Measured properties

Q: What thermal conductivity has been measured for AlN (ceramic, typical recommended value, 773 K)?
A: 110 W/(m K).

Q: What thermal conductivity has been measured for LaPO4 (573 K)?
A: 2.5 W/(m K).

Q: What thermal conductivity has been measured for NiO (ceramic, 0% porosity, 1273 K)?
A: 4.6 W/(m K).

Q: What thermal conductivity has been measured for C (graphite, pyrolytic, in the basal plane, 100 K)?
A: 4970 W/(m K).

Q: What thermal conductivity has been measured for Al2O3 (ceramic, 99.6% alumina, grain size below 1.0 um, 373 K)?
A: 26.9 W/(m K).

Q: What thermal conductivity has been measured for U (α, 589 K)?
A: 30.3 W/(m K).

Task: give the experimental result for W (373 K).
Answer: thermal conductivity 151.2 W/(m K)

Task: give the experimental result for MoSi2 (298 K).
Answer: thermal conductivity 50.2 W/(m K)

Q: What thermal conductivity has been measured for TiNiSn (F-43m, half-Heusler, cast, total, 298 K)?
A: 7 W/(m K).

Task: give the experimental result for Al2O3 (sapphire, 600 K).
Answer: thermal conductivity 18.9 W/(m K)

Q: What thermal conductivity has been measured for UO2 (unirradiated, corrected to theoretical density, 1273 K)?
A: 2.54 W/(m K).

Q: What thermal conductivity has been measured for GdVO4 (along a, 298 K)?
A: 8.6 W/(m K).

Q: What thermal conductivity has been measured for Si (film, single-crystal SOI layer, 1.60 um thick, undoped, 300 K)?
A: 138 W/(m K).

Task: give the experimental result for ZrO2.
Answer: thermal conductivity 1.8 W/(m K)

Q: What thermal conductivity has been measured for CaCO3 (calcite, 83 K)?
A: 20 W/(m K).

Q: What thermal conductivity has been measured for Tl (superconducting state; typical value, depends on purity and specimen size, 0.6 K)?
A: 120 W/(m K).

Task: give the experimental result for Co0.12Ir0.88Sb3 (skutterudite, approximate, total, nearly temperature independent, 500 K).
Answer: thermal conductivity 3 W/(m K)

Q: What thermal conductivity has been measured for BeO (ceramic, density 2.8 g/cm3, approximate, 1273 K)?
A: 20 W/(m K).

Task: give the experimental result for BeO (ceramic, commercial substrate, density 2.9 g/cm3).
Answer: thermal conductivity 240 W/(m K)

Task: give the experimental result for Fe (approximate value, 298 K).
Answer: thermal conductivity 80.3 W/(m K)

Q: What thermal conductivity has been measured for Cu (polycrystal, cast commercial copper, 99.95% min Cu+Ag, 293 K)?
A: 391 W/(m K).

Task: give the experimental result for PrB6 (ceramic, total, hot-pressed, 298 K).
Answer: thermal conductivity 41 W/(m K)

Q: What thermal conductivity has been measured for Sb2Te3 (thermoelectric material)?
A: 4.7 W/(m K).

Q: What thermal conductivity has been measured for MgO (ceramic, not fully dense, bulk density 3.21 g/cm3, 422 K)?
A: 27.7 W/(m K).

Task: give the experimental result for AlN (ceramic, polycrystalline ceramic, approximate, 298 K).
Answer: thermal conductivity 170 W/(m K)

Task: give the experimental result for Ga2O3 (β, along [010], 298 K).
Answer: thermal conductivity 27.9 W/(m K)

Q: What thermal conductivity has been measured for BeO (ceramic, highest value reached, 298 K)?
A: 310 W/(m K).

Task: give the experimental result for W (473 K).
Answer: thermal conductivity 153 W/(m K)

Task: give the experimental result for W (400 K).
Answer: thermal conductivity 158 W/(m K)

Q: What thermal conductivity has been measured for Dy (polycrystal, 273.2 K)?
A: 10.5 W/(m K).

Q: What thermal conductivity has been measured for Kr (solid, 70 K)?
A: 0.38 W/(m K).

Q: What thermal conductivity has been measured for Mg (83 K)?
A: 189 W/(m K).